Laboratory data

## ZnS (drift, 300 K)
Experimental results
electron mobility: 165 cm²/(V s)

## SiC (4H, donor density 1e16 cm-3, in the basal plane, 300 K)
Experimental results
electron mobility: 800 cm²/(V s)

## SnO2 (film, 4.4e+20 carriers per cm³, F-doped, spray deposited at 500-570 C)
Experimental results
electron mobility: 37 cm²/(V s)

## BaSnO3 (3e+18 carriers per cm³, undoped, supposed oxygen deficient, flux-grown, Hall, 298 K)
Experimental results
electron mobility: 180 cm²/(V s)